Reported measurements

In the laboratory, Bi4Ti2.12Fe0.88O11.72 (layered perovskite, 298 K) shows a unit cell of a = 5.43 Å, b = 5.47 Å, c = 41.19 Å.

In the laboratory, Mn11Si19 (P-4c2, Nowotny chimney ladder) shows a unit cell of a = 5.52 Å, c = 48.14 Å.

According to lab measurements, Pb0.987Cd0.013Te (300 K) has a unit cell of a = 6.46 Å.

According to lab measurements, Be2Ti (cF24) has a unit cell of a = 6.44 Å.

According to lab measurements, V48Fe12Ti25Cr15 (Im-3m, bcc) has a unit cell of a = 3.02 Å.

According to lab measurements, La1.8Bi0.2CoMnO6 (powder, orthorhombic perovskite, 298 K) has a unit cell of a = 5.5 Å, b = 7.78 Å, c = 5.52 Å.

In the laboratory, MnS (wurtzite) shows a unit cell of a = 3.98 Å, c = 6.45 Å.

In the laboratory, TmN shows a unit cell of a = 4.8 Å.

In the laboratory, Ce (Fm-3m, fcc, low-temperature collapsed form, below -157 C on cooling) shows a unit cell of a = 4.85 Å.

According to lab measurements, LiNbO3 (ferroelectric trigonal, hexagonal cell, 298 K) has a unit cell of a = 5.15 Å, c = 13.86 Å.

In the laboratory, ZrP (P63/mmc, powder, β, hexagonal TiP type) shows a unit cell of a = 3.68 Å, c = 12.52 Å.

In the laboratory, MoTe2 (P63/mmc, 2H (α)) shows a unit cell of a = 3.52 Å.

In the laboratory, Nb2O5 (H, α-monoclinic) shows a unit cell of a = 21.16 Å.

According to lab measurements, Cs2Re2Cl8(H2O) has a unit cell of a = 9.32 Å, b = 13.38 Å, c = 11.98 Å.

According to lab measurements, HfSe2 (octahedral coordination) has a unit cell of a = 3.75 Å, c = 6.16 Å.

In the laboratory, Ta2N (hexagonal) shows a unit cell of a = 3.04 Å, c = 4.91 Å.

According to lab measurements, Hf3AlC2 (P63/mmc) has a unit cell of a = 3.28 Å, c = 19.66 Å.

According to lab measurements, PtTa (σ, tP30) has a unit cell of a = 9.95 Å.

According to lab measurements, Mg(H2O)6SnF6 (S6_1) has a unit cell of a = 9.79 Å, c = 10.04 Å.

In the laboratory, Ne (Fm-3m, fcc) shows a unit cell of a = 4.45 Å.

In the laboratory, PbZrF6 shows a unit cell of a = 7.55 Å, b = 11.12 Å, c = 5.31 Å.

In the laboratory, Co2VAl (Fm-3m, L2_1) shows a unit cell of a = 5.77 Å.

According to lab measurements, CoF3 (DO12) has a unit cell of a = 5.07 Å, c = 13.3 Å.

According to lab measurements, MnWO4 has a unit cell of a = 4.83 Å, b = 5.76 Å, c = 4.99 Å.

According to lab measurements, Sr2.94Al3Eu0.06Si13O2N21 (monoclinic) has a unit cell of a = 14.72 Å, b = 9.04 Å, c = 7.46 Å.

According to lab measurements, BaGa2GeSe6 (trigonal) has a unit cell of a = 10.04 Å.

In the laboratory, Al14Dy5Si (R-3m, powder, BaPb3 type) shows a unit cell of a = 6.15 Å, c = 20.98 Å.

According to lab measurements, AlN (P63mc, wurtzite, inferred for pure AlN) has a unit cell of a = 3.11 Å, c = 4.98 Å.

According to lab measurements, Ti3AlC (Pm-3m, perovskite) has a unit cell of a = 4.16 Å.

In the laboratory, Sn2OF2 (A112/m setting, unique axis c) shows a unit cell of a = 5.07 Å, b = 9.3 Å, c = 8.08 Å.

In the laboratory, CdIn2Se4 (tetragonal pseudocubic, cell with a = 581.5 pm) shows a unit cell of c = 11.63 Å.

In the laboratory, LuNiO3 (orthorhombic) shows a unit cell of a = 5.12 Å, b = 5.5 Å, c = 7.36 Å.